When Mo64Re16P10B10 (amorphous, liquid-quenched) is measured, the superconducting temperature is 8.7 K. Researchers measured CTa0.4Ti0.6 and found that its superconducting temperature is 4.8 K. When V3Si0.75Ga0.25 (highest reported) is measured, the superconducting temperature is 19 K. When Sr4C60 is measured, the superconducting temperature is 4.4 K. When Nb3Pt (Pm-3n, A15, quenched from 1800 C, order parameter 0.94) is measured, the superconducting temperature is 8.6 K. Researchers measured Y2Ba4Cu7O14 (Y-247, fully deoxygenated) and found that its superconducting temperature is 25 K. When Mo6Se8 is measured, the superconducting temperature is 6.3 K. Researchers measured MgB2 (boron-11 isotope enriched) and found that its superconducting temperature is 39 K. Researchers measured TiO (Fm-3m, B1, vacancies nearly eliminated by high-pressure, high-temperature treatment) and found that its superconducting temperature is 2.3 K. Researchers measured YBa2Cu3O7 (film, oxygen deficiency about 0) and found that its superconducting temperature is 90 K. Researchers measured NbO (NaCl structure) and found that its superconducting temperature is 1.2 K. When In (film, deposited on cryogenic substrate) is measured, the superconducting temperature is 4.2 K. When Sn (I41/amd, white tin) is measured, the superconducting temperature is 3.7 K. When RuSr2GdCu2O8 (full transition) is measured, the superconducting temperature is 8.7 K. When SrPd2Sb2 (I4/mmm, ThCr2Si2 type) is measured, the superconducting temperature is 0.6 K. Researchers measured Nb0.6V0.4N and found that its superconducting temperature is 3.5 K.